Laboratory data

Measurements on KPb2(NbO3)5 (at 589 nm, greatest principal value) yield a refractive index of 2.5.